Mg₂SiO₄ has a wider gap (8.7 eV) than ZnO (3.35 eV).